Q: What superconducting temperature has been measured for Tl (zero field)?
A: 2.39 K.

Task: give the experimental result for LaSi10 (high-pressure synthesised phase).
Answer: superconducting temperature 6.4 K

Q: What superconducting temperature has been measured for Sn (tetragonal)?
A: 3.722 K.

Q: What superconducting temperature has been measured for La1.925Sr0.075CuO4?
A: 20 K.

Task: give the experimental result for Nb0.666Zr0.334 (nominal 33 wt% Zr).
Answer: superconducting temperature 11.5 K

Task: give the experimental result for La1.85Sr0.15CuO4 (approximate, nominal composition, oxygen content 4+y, hole-doped).
Answer: superconducting temperature 37 K

Task: give the experimental result for Ba0.6Y0.4Mo6S8 (polycrystal, Chevrel phase, hot-pressed, nominal composition).
Answer: superconducting temperature 1.63 K

Q: What superconducting temperature has been measured for TbMo6S8 (R-3, polycrystal, Chevrel phase, rhombohedral)?
A: 2.05 K.

Task: give the experimental result for SiNb3 (PTi3 type).
Answer: superconducting temperature 0.3 K

Q: What superconducting temperature has been measured for CeCu2Si2 (I4/mmm, ThCr2Si2 type, approximate)?
A: 0.5 K.

Task: give the experimental result for TiN (Fm-3m, NaCl type, 4% vacancies).
Answer: superconducting temperature 5.5 K

Task: give the experimental result for N0.47O0.03Ti0.50 (cubic).
Answer: superconducting temperature 2.9 K

Q: What superconducting temperature has been measured for Ta0.335Nb0.335Hf0.11Sc0.074Mo0.036Ti0.11 (Im-3m, bcc)?
A: 6.6 K.

Task: give the experimental result for Nb3Si (Pm-3n, A15, highest reported, composition may deviate from 3:1).
Answer: superconducting temperature 19 K

Q: What superconducting temperature has been measured for CeCoIn5 (zero field)?
A: 2.25 K.

Task: give the experimental result for OsBe2.
Answer: superconducting temperature 3.07 K